Experimental results

composition	thermal conductivity (measured) [W/(m K)]
Ag (473 K)	425
NaOH (solid phase)	0.9
Re (800 K)	44.1
I (orthorhombic, 293 K)	0.435
BAs	1000
U (α, 200 K)	25
SiO2 (amorphous, fused silica, 1273 K)	2.51
Ne (solid, 2 K)	3
Al2TiO5 (ceramic, pseudobrookite, approximate value, microcracked ceramic)	1.5
In0.17Al0.83N (film, 5.1e+18 carriers per cm³, n-type, 300 K)	4.87
Al (99% pure)	218
Lu (in the basal plane, 80 K)	16